| formula | ferroelectric Curie temperature [°C], experimental |
|---|---|
| Ba0.07K0.45Bi0.47TiO3 (ceramic, perovskite) | 297 |
| BaTiO3 (perovskite, approximate, cubic to tetragonal transition on cooling) | 135 |
| Bi0.62Pb0.38Mg0.31Ti0.69O3 (ceramic, sintered at 1075 C) | 447.2 |
| PbNi0.04Zn0.0267Nb0.1333Zr0.4Ti0.4O3 (ceramic, permittivity maximum, diffuse transition) | 302 |
| (Pb(Sc0.5Ta0.5)O3)0.55(PbTiO3)0.45 (perovskite, approximate value, at morphotropic phase boundary composition) | 205 |
| K2ZnCl4 | 130 |
| ((K0.49Na0.49Li0.02)(Nb0.72Sb0.03Ta0.25)O3)0.99(CaZrO3)0.01 (ceramic, 001-textured, F001 82%) | 223 |
| NaVO3 (approximate) | 330 |
| BaTiO3 (ceramic) | 120 |
| Bi0.5Na0.5TiO3 (ceramic, temperature of permittivity maximum) | 320 |
| Pb(Zn0.3333Nb0.6667)0.2Zr0.4Ti0.4O3 (ceramic, permittivity maximum, diffuse transition) | 318 |
| Bi3.7Nd0.3Ti3O12 (ceramic, sintered at 1000 C) | 655 |
| Bi0.5K0.5TiO3 (ceramic, approximate) | 380 |
| KSr2Nb5O15 (11 mol% K2O, 40 SrO, 49 Nb2O5) | 155 |
| Bi0.36Pb0.64Sc0.36Ti0.64O3 (perovskite, morphotropic phase boundary composition) | 450 |
| WO3 (on cooling, from antiferroelectric phase) | -50 |
| BiFeO3 | 860 |
| Bi3.25Er0.75Ti3O12 (film, bismuth-layered perovskite, at 1 MHz, diffuse transition) | 420 |
| SrBi2Nb2O9 (ceramic, approximate) | 450 |
| PbZrO3 (antiferroelectric, quoted as Curie temperature) | 230 |
| BaTiO3 (ceramic, tetragonal perovskite) | 115 |
| Bi5Ti3FeO15 (ceramic) | 761 |
| PbZr0.95Ti0.05O3 (film, approximate, 350 nm film, rhombohedral ferroelectric below) | 225 |
| BaBi5Ti4FeO18 (approximate) | 570 |
| Ba5LaTi3Nb7O30 (tungsten-bronze type, ferroelectricity marked uncertain) | -55 |
| PbSc0.5Ta0.5O3 (ceramic) | 25 |
| Bi4Ti2.985(Cu0.3333Ta0.6667)0.015O12 (ceramic) | 675 |
| Ba0.946Ca0.054Ti0.9098Sn0.0902O3 (ceramic, rhombohedral-orthorhombic-tetragonal phase boundary) | 60 |
| Bi0.1Pb0.9Yb0.1Ti0.9O3 (ceramic) | 590 |
| Pb(Zr0.55Ti0.45)O3 (ceramic, mixed oxide, Pb3O4 precursor) | 392 |
| NaNbO3 | -200 |
| Bi4Ti2.985(Cu0.3333Nb0.6667)0.015O12 (ceramic) | 678 |